{"formula": "Pd (Fm-3m, fcc)", "source": "experimental", "elastic constant C11 [GPa]": 221}